Laboratory data

[lab-measured] La (3d5/2, for La): core-level binding energy = 835.8 eV
[lab-measured] PbO (O 1s, average of database entries, for O): core-level binding energy = 529.4 eV
[lab-measured] Al (2s, metal, for Al): core-level binding energy = 118.4 eV
[lab-measured] Bi2O3 (film, 4f7/2, plasma-sprayed coating on wood, for Bi): core-level binding energy = 158.7 eV
[lab-measured] Y2O3 (film, 3d5/2, trace carbon impurity, for Y): core-level binding energy = 156.4 eV
[lab-measured] BiOCl (powder, tetragonal, 4f5/2, for Bi): core-level binding energy = 164.4 eV
[lab-measured] GeO2 (O 1s, charge referenced to adventitious C 1s at 284.6 eV, for O): core-level binding energy = 531.3 eV
[lab-measured] Ca (2s, for Ca): core-level binding energy = 438 eV
[lab-measured] Na2Se (Se 3d, surface partly oxidised, for Se): core-level binding energy = 52.7 eV
[lab-measured] CuO (O 1s, average of database entries, for O): core-level binding energy = 529.8 eV
[lab-measured] CdO (O 1s, for O): core-level binding energy = 529.2 eV
[lab-measured] Cu (3p3/2, for Cu): core-level binding energy = 74 eV
[lab-measured] Ag (film, 3d5/2, used as energy reference, for Ag): core-level binding energy = 368.2 eV
[lab-measured] CrO2 (powder, 1s, C 1s at 284.9 eV, chromate-contaminated commercial pigment, for O): core-level binding energy = 528 eV
[lab-measured] TaC0.96 (disordered, 1s, for C): core-level binding energy = 283.05 eV
[lab-measured] In2O (3d5/2, for In): core-level binding energy = 444.3 eV
[lab-measured] Mn (L1 (2s), relative to Fermi level, for Mn): core-level binding energy = 766.2 eV
[lab-measured] CsI (4d3/2, for I): core-level binding energy = 51.9 eV
[lab-measured] Nd (5p, for Nd): core-level binding energy = 21.1 eV
[lab-measured] Ag2O (O 1s, for O): core-level binding energy = 528.9 eV
[lab-measured] Cu2ZnSnS4 (film, 2p3/2; grown by SILAR, for S): core-level binding energy = 161.5 eV
[lab-measured] RbBr (3d, for Br): core-level binding energy = 69 eV
[lab-measured] Pr2O3 (4p1/2, for Pr): core-level binding energy = 237 eV
[lab-measured] ZnSe (3d, reference value, for Se): core-level binding energy = 54.2 eV